Measurements on CoSn1.5Te1.5 (trigonal) yield a unit cell of c = 15.784 Å. Measurements on Sr(Ca0.5U0.5)O3 (perovskite type, orthorhombic) yield a unit cell of a = 6.06 Å, b = 8.46 Å, c = 5.93 Å. Measurements on Al2Cu (θ) yield a unit cell of a = 6.07 Å, c = 4.87 Å. By experiment, one obtains for TlMnCl3 (G3, monoclinic, pseudo-orthorhombic cell, Z = 8, 220 K) a unit cell of a = 7.077 Å, b = 9.962 Å, c = 14.15 Å. By experiment, one obtains for Mn0.26Cr0.49S (Fm-3m, rock-salt, cation-deficient solid solution) a unit cell of a = 5.105 Å. Measurements on Kr (Fm-3m, fcc, below -157.39 C) yield a unit cell of a = 5.81 Å. By experiment, one obtains for Ba10Mg0.25Ta7.9O30 (P63mc, 10H perovskite) a unit cell of a = 5.811 Å, c = 23.885 Å. Measurements on LaFeO3 (ceramic, perovskite, second phase in sintered Co-La ferrite) yield a unit cell of a = 5.548 Å, b = 5.552 Å, c = 7.838 Å. By experiment, one obtains for Sr(Cd0.5Re0.5)O3 (orthorhombic perovskite) a unit cell of a = 5.73 Å, b = 8.16 Å, c = 5.81 Å. Measurements on CaAlB3O7 (johachidolite) yield a unit cell of a = 7.97 Å, b = 11.722 Å, c = 4.374 Å. By experiment, one obtains for Ag2MnSnS4 (orthorhombic) a unit cell of c = 6.653 Å. By experiment, one obtains for Y0.5Si9.75Al2.25N15.25O0.75 (P31c, α-Si3N4 solid solution (α-sialon)) a unit cell of a = 7.829 Å, c = 5.708 Å. Measurements on LaYCaBa2Cu2Ti3O14 (quintuple perovskite) yield a unit cell of a = 3.868 Å. By experiment, one obtains for HgGa2Te4 (tetragonal defect chalcopyrite type) a unit cell of a = 6.005 Å. Measurements on Cs2NaCrF6 (R-3m, 12L elpasolite, Cs2NaCrF6 type) yield a unit cell of a = 6.231 Å, c = 30.24 Å. By experiment, one obtains for NdBr3 a unit cell of b = 12.63 Å. By experiment, one obtains for Cu2GeS3 (cubic, high-temperature modification) a unit cell of a = 5.317 Å. By experiment, one obtains for Ce4Si3S12 (trigonal) a unit cell of a = 19.174 Å. Measurements on MoF6 (cubic) yield a unit cell of a = 6.23 Å. By experiment, one obtains for Ga1.2In0.8Se3 (zincblende type, after heating above 1100 K and slow cooling) a unit cell of a = 5.548 Å. By experiment, one obtains for MgTe (F-43m, zincblende) a unit cell of a = 6.42 Å. By experiment, one obtains for Gd2O3 (cubic) a unit cell of a = 10.81 Å. By experiment, one obtains for NpMn2 (Fd-3m, cubic Laves phase (MgCu2 type)) a unit cell of a = 7.23 Å. Measurements on Ca(Ca0.5Os0.5)O3 (perovskite type, orthorhombic) yield a unit cell of a = 5.73 Å, b = 7.87 Å, c = 5.8 Å.